{"formula": "Be2SiO4 (R-3, phenakite, 298 K)", "source": "lab-measured", "bulk modulus [GPa]": 208.6}
{"formula": "Al (soft, 99.99% pure)", "source": "lab-measured", "bulk modulus [GPa]": 75}
{"formula": "Ag (isothermal)", "source": "lab-measured", "bulk modulus [GPa]": 108.7}
{"formula": "CsI", "source": "lab-measured", "bulk modulus [GPa]": 12.2}